Values from experiment

By experiment, one obtains for Si ((100) face) a Poisson's ratio of 0.28.